Laboratory data

As measured, AgGaGe2Se6 (at fixed absorption level 300 cm-1, optical transmission, 300 K) is found to have an optical gap of 2.16 eV.
As measured, Sb2S3 (Pnma, film, stibnite, polycrystalline, annealed at 300 °C in nitrogen, direct-transition Tauc plot, Tauc plot) is found to have an optical gap of 1.73 eV.
As measured, Ga2O3 (Czochralski) is found to have an optical gap of 4.6 eV.
Mg0.30Zn0.70O (P63mc, film, wurtzite, direct, on quartz substrate, transmission, 298 K) was studied experimentally, and its optical gap equals 3.91 eV.